{"formula": "HfC0.97 (83 to 299 K)", "source": "experimental", "linear thermal expansion coefficient [10⁻⁶/K]": 4.1}